Values from experiment

| compound | linear thermal expansion coefficient [10⁻⁶/K], experimental |
|---|---|
| HfW2O8 (mean over range, isotropic material, 0 to 1050 K) | -8.7 |